Values from experiment

| compound | defect level above the valence band [eV], experimental |
|---|---|
| AlN (film, acceptor, heavily Mg-doped (about 2e19 cm-3), for Mg) | 0.63 |
| ZnO (acceptor, for Au) | 0.45 |
| Ge (for Co) | 0.08 |
| Si (acceptor, gamma-irradiated, for phosphorus-two vacancy complex (PV2)) | 0.35 |
| Ge (substitutional, acceptor, 0/-, Poole-Frenkel corrected, for Cr) | 0.048 |
| GaAs (donor, Ti3+/Ti4+, Ga site, for Ti) | 0.6 |
| Ge (for Ag) | 0.14 |
| ZnTe (acceptor, Zn site, for Na) | 0.063 |
| Si (for Cr) | 0.128 |
| Cd0.3Zn0.7Se (Cr 2+/1+ level, optical ionization energy from fit to photoionization spectrum, for Cr, 4 K) | 2.196 |
| C (Fd-3m, diamond, acceptor, low concentration, for B) | 0.37 |
| Ag0.18Cu0.82InSe2 (film, optical threshold, Lucovsky fit, attributed to divacancy, for Se-Cu divacancy) | 0.87 |